Measured properties

According to lab measurements, Ga0.906Ge0.094N0.938 (film, 1.3e+18 carriers per cm³, wurtzite, n-type, polycrystalline, sputtered at 400 C, 120 W, Hall) has an electron mobility of 7 cm²/(V s).

In the laboratory, C (Fd-3m, film, diamond, P-doped, 5e17 cm-3 phosphorus, Hall, 298 K) shows an electron mobility of 410 cm²/(V s).

According to lab measurements, Sn (α, 298 K) has an electron mobility of 2500 cm²/(V s).

In the laboratory, ZnO (film, high-quality thin film) shows an electron mobility of 155 cm²/(V s).

In the laboratory, GaN (film, Si-implanted at 300 C to about 1e19 cm-3, annealed 1150 C 120 s, sheet value, Hall) shows an electron mobility of 57 cm²/(V s).

According to lab measurements, GaP0.2As0.8 (epitaxial, n-type, Se or Te doped, 300 K) has an electron mobility of 900 cm²/(V s).

In the laboratory, GaAs (low field, without impurity scattering, 300 K) shows an electron mobility of 8550 cm²/(V s).

In the laboratory, C (diamond, Hall, 600 K) shows an electron mobility of 130 cm²/(V s).